Values from experiment

composition	unit cell (measured)
Mg24Tm5 (I-43m, αMn type)	a = 11.208 Å
FeBe2 (P63/mmc, MgZn2 type (C14))	a = 4.21 Å, c = 6.83 Å
Co21Sn2B6 (Fm-3m, Cr23C6 type (tau))	a = 10.601 Å
NbO2 (P42/mnm, rutile, high-temperature form)	a = 4.846 Å, c = 3.031 Å
NbN0.91 (Fm-3m, B1)	a = 4.391 Å
Cd3N2 (cubic)	a = 10.79 Å
LiIO3 (P6322, hexagonal (E2_3))	a = 5.47 Å, c = 5.16 Å
NH4BaP3O9(H2O)	a = 11.705 Å, b = 12.12 Å, c = 7.558 Å